Laboratory data

| compound | formation enthalpy [kJ/mol], lab-measured |
|---|---|
| K3As (298 K) | -186.2 |
| CdS (298 K) | -159.1 |